Measured properties

## ThNi4Fe
Measured results
Curie temperature: 170 K

## SrCr3.2Fe8.8O19 (P63/mmc, magnetoplumbite, crystal-oriented sample, magnetization parallel to c, along c)
Measured results
Curie temperature: 584 K